Table 9. Bandgap of some solids
Material	E_g (eV)
NaEr(MoO4)2	3.69
MoVC	0
TmMo6Se8	0
LaFe0.5Mo0.5O3	2.03